The accepted value for the bandgap of SbI3 is around 2.3 eV.

KSb is a semiconductor. Its bandgap is 0.9 eV.